Measured properties

compound	activation energy of diffusion (lab-measured) [kcal/mol]
Ni (polycrystal, for Sn, 973 to 1623 K)	58
Ni0.9037Ti0.0963 (polycrystal, for Ni, 1202 to 1501 K)	70.7
Nb0.9949Zr0.0051 (polycrystal, for O, 873 to 1373 K)	26.3
TiO2 (P42/mnm, rutile, in air, for Ti, along c)	59.9
Ti0.73Mo0.27 (beta, for C)	50
Nb (polycrystal, for Nb, 1973 to 2373 K)	95
SiO2 (β-quartz, constant water content, for H)	42.3
Fe (Fm-3m, γ, for C)	36
Fe (Fm-3m, γ, for Fe, 1304 to 1593 K)	67.8
Ni (polycrystal, for V, 1073 to 1573 K)	66.5
Pt (polycrystal, for Cu, 1371 to 1648 K)	59.5
Tl (P63/mmc, α, hcp, for Tl, along c, 422 to 500 K)	22.9
Mg2SiO4 (forsterite, Co-Mg interdiffusion, low-temperature regime, for Co, along c, 1423 to 1573 K)	47
CaMgSi2O6 (diopside, anhydrous, gas exchange, for O)	96.7
Ti (polycrystal, β, second of two listed Arrhenius terms, for Cr, 1223 to 1873 K)	61
Ti (Im-3m, β (bcc), low-temperature range of non-Arrhenius data, for Ni, 1173 to 1523 K)	29.6
Nb (for O)	27.6
Au (polycrystal, for Ag, 1046 to 1312 K)	40.4
U (polycrystal, gamma, for Cu, 1060 to 1312 K)	24.06
Al (polycrystal, for La, 773 to 903 K)	27
Ta (for Ta)	100.4
Zr0.9509Nb0.0491 (for Zr, 1173 to 1473 K)	33
Mo (self-diffusion, for Mo)	115
Ag0.9584Cu0.0416 (for Ag, 1023 to 1163 K)	46.6